Experiments find that W ((100) face, from Richardson plot) has a work function of 4.5 eV.
Experiment gives CoSi2 (polycrystal) a work function of 4.5 eV.